Laboratory data

Ba6In4.78N2.72 (cubic) was studied experimentally, and its unit cell equals a = 15.216 Å.
As measured, KFe(SO4)2 (yavapaiite) is found to have a unit cell of a = 8.186 Å, b = 5.156 Å, c = 7.893 Å.
ZrI4 (α, orthorhombic) was studied experimentally, and its unit cell equals a = 7.077 Å, b = 8.379 Å, c = 13.64 Å.
As measured, HoBa2Cu3O7 (ceramic, orthorhombic YBa2Cu3O7 type) is found to have a unit cell of a = 3.82 Å, b = 3.89 Å, c = 11.66 Å.
K2Mg(SO4)2(H2O)6 (H4_4 ((NH4)2Mg(SO4)2(H2O)6 type)) was studied experimentally, and its unit cell equals a = 9.04 Å, b = 12.24 Å, c = 6.1 Å.
As measured, La1.5Ba1.5Cu3O7.33 (P4/mmm, ceramic, tetragonal, 298 K) is found to have a unit cell of a = 3.902 Å, c = 11.691 Å.
Al(UO2)3(OH)3(PO4)2(H2O)5.5 (powder, mundite) was studied experimentally, and its unit cell equals a = 17.08 Å, b = 30.98 Å, c = 13.76 Å.
As measured, UO2(OH)2 (β, monoclinic description of the orthorhombic cell, 553 K) is found to have a unit cell of a = 5.92 Å, b = 5.545 Å, c = 6.419 Å.